{"formula": "Sr2GdSbO6 (tetragonal)", "source": "measured", "density [g/cm³]": 6.4}
{"formula": "CrB", "source": "measured", "density [g/cm³]": 6}
{"formula": "BaCl2 (α, rhombic, 293 K)", "source": "measured", "density [g/cm³]": 3.9}
{"formula": "SiO2 (quartz, approximate, natural mineral)", "source": "measured", "density [g/cm³]": 2.6}
{"formula": "Se (hexagonal, solid at the melting point, 493 K)", "source": "measured", "density [g/cm³]": 4.7}
{"formula": "Sr2SmSbO6 (tetragonal)", "source": "measured", "density [g/cm³]": 6.3}
{"formula": "MoSi2 (ceramic, typical dense refractory, porosity 0-5%)", "source": "measured", "density [g/cm³]": 6.2}
{"formula": "Na2Si2O5 (α, high-temperature orthorhombic)", "source": "measured", "density [g/cm³]": 2.5}
{"formula": "VO (Fm-3m, rock salt, highly defective lattice, about 15% below X-ray density, 298.15 K)", "source": "measured", "density [g/cm³]": 5.5}
{"formula": "Li8PuO6 (hexagonal)", "source": "measured", "density [g/cm³]": 4.4}
{"formula": "Cu2(SO4)O (C2/m, dolerophanite, measured specific gravity)", "source": "measured", "density [g/cm³]": 4.2}
{"formula": "LaP7 (P21/c)", "source": "measured", "density [g/cm³]": 3.7}
{"formula": "Cu1.77S (digenite, deformed fluorite, cubic, X-ray density, S-rich side, 298 K)", "source": "measured", "density [g/cm³]": 5.6}
{"formula": "Fe3(PO4)2(H2O)8 (vivianite)", "source": "measured", "density [g/cm³]": 2.6}
{"formula": "SiO2 (high cristobalite (cubic), phase stable at 1470-1723 C)", "source": "measured", "density [g/cm³]": 2.2}
{"formula": "KCl (Fm-3m, sylvite, specific gravity of mineral)", "source": "measured", "density [g/cm³]": 2}
{"formula": "PbBr2 (298 K)", "source": "measured", "density [g/cm³]": 6.7}
{"formula": "TiN (film, specific gravity)", "source": "measured", "density [g/cm³]": 5.4}
{"formula": "CaAl4O7 (monoclinic)", "source": "measured", "density [g/cm³]": 2.9}
{"formula": "Sb (given as specific gravity, 298 K)", "source": "measured", "density [g/cm³]": 6.7}
{"formula": "CoSO3(H2O)6 (R3)", "source": "measured", "density [g/cm³]": 2}
{"formula": "TaSe2", "source": "measured", "density [g/cm³]": 8.6}
{"formula": "LiAlSi2O6 (spodumene, specific gravity)", "source": "measured", "density [g/cm³]": 3.2}
{"formula": "SrS", "source": "measured", "density [g/cm³]": 3.6}